Values from experiment

| formula | refractive index, measured |
|---|---|
| CaSiO3 (P21/c, at 589 nm, α, monoclinic S3_3 type, greatest principal value) | 1.6325 |
| CeO2 (film, optical coating) | 2.2 |
| MgO (ceramic, at 9000 nm, hot pressed) | 1.406 |
| As2S3 (at 589 nm, orpiment, greatest principal value) | 3.02 |